Values from experiment

When K2Na(AlSiO4)3 (P63, trikalsilite, calculated from X-ray cell) is measured, the density is 2.6 g/cm³.
Researchers measured LiMn2O4 (film, spinel, approximate, dense 300 nm PLD film) and found that its density is 4.3 g/cm³.
When Ca4MgAl4(PO4)6(OH)4(H2O)12 (C2, montgomeryite, calculated from X-ray cell) is measured, the density is 2.5 g/cm³.
When AlO(OH) (diaspore, approximate specific gravity of mineral) is measured, the density is 3.4 g/cm³.
Researchers measured B10H14 (P2/c, monoclinic) and found that its density is 0.94 g/cm³.
Researchers measured Pb (printed as specific gravity) and found that its density is 11 g/cm³.
When Lu3Al5O12 (Ce-doped) is measured, the density is 6.7 g/cm³.
Researchers measured Se (monoclinic, 298 K) and found that its density is 4.5 g/cm³.
Researchers measured EuCl3(H2O)6 and found that its density is 2.4 g/cm³.
When Pu2Th (orthorhombic) is measured, the density is 14 g/cm³.
Researchers measured Nd4(GeS4)3 (hexagonal, X-ray density) and found that its density is 4.6 g/cm³.
When Ca2Al(OH)6Cl(H2O)2 (Friedel's salt) is measured, the density is 2.1 g/cm³.
When CaSi is measured, the density is 2.4 g/cm³.
When MgSO4(H2O) (kieserite, calculated from unit cell) is measured, the density is 2.6 g/cm³.
Researchers measured Na8Al6Si6O24SO4 (P-43m, nosean, calculated from unit cell) and found that its density is 2.2 g/cm³.
When SiO2 (high tridymite (hexagonal), phase stable only above about 400 °C) is measured, the density is 2.2 g/cm³.